Measurements on K2Mg(SO4)2(H2O)4 (at 589 nm, leonite) yield a refractive index of 1.483.